Reported measurements

Experiment gives BBr3 a melting point of -45 °C.

Experiments find that BeO (α) has a melting point of 2578 °C.

Experiment gives Mn (approximate) a melting point of 1260 °C.

Experiment gives Cu (ITS-90 scale) a melting point of 1084.6 °C.